[experimental] Cu(NO3)2 (at 589 nm, middle principal value): refractive index = 1.7
[experimental] CaCO3 (R-3c, at 1229 nm, calcite, in the basal plane): refractive index = 1.6
[experimental] MgF2 (polycrystal, pressed powder, infrared, 0.7-7.0 um window range): refractive index = 1.3
[experimental] Ga2O3 (at 589 nm): refractive index = 1.9
[experimental] CsBr (at 4000 nm, 298 K): refractive index = 1.7
[experimental] K2Cu2O(SO4)2 (at 589 nm, middle principal value): refractive index = 1.6
[experimental] C (at 550 nm, diamond): refractive index = 2.4
[experimental] Cs6Te(MoO4)6(H2O)7 (at 589 nm, least principal value): refractive index = 1.7
[experimental] BaAl2Si2O8 (C2/c, at 589 nm, celsian, synthetic end member, least principal value): refractive index = 1.6
[experimental] YVO4 (doped with 1 at.% Nd, in the basal plane, 298 K): refractive index = 2
[experimental] HIO3 (at 500 nm, α, axes in IRE convention, a = 5.8878 A, along a, 298 K): refractive index = 2
[experimental] ZnMnFe3(PO4)3(OH)2(H2O)9 (Pbcm, at 589 nm, schoonerite, greatest principal value): refractive index = 1.7
[experimental] SrSiO3 (at 589 nm, along c): refractive index = 1.6
[experimental] Fe2(SO4)3 (at 589 nm): refractive index = 1.8
[experimental] Mn2SiO4 (Pnma, at 589 nm, tephroite, greatest principal value): refractive index = 1.8
[experimental] AgInSe2 (at 1100 nm, along c, 298 K): refractive index = 2.8
[experimental] YLiF4 (I41/a, in the basal plane): refractive index = 1.5
[experimental] Ca2Mn7Si10O28(OH)2(H2O)5 (P-1, at 589 nm, inesite, middle principal value): refractive index = 1.6
[experimental] HgGa2S4 (at 1076 nm, along c): refractive index = 2.4
[experimental] Fe(AlO2)2 (at 589 nm): refractive index = 1.8
[experimental] RbF (Fm-3m, at 656 nm, rock-salt): refractive index = 1.4
[experimental] Cs2SnCl6 (at 589 nm): refractive index = 1.6
[experimental] CrSi2 (film, at 590.4 nm, polycrystalline film): refractive index = 2.7
[experimental] ZrO2 (at 589 nm, least principal value): refractive index = 2.1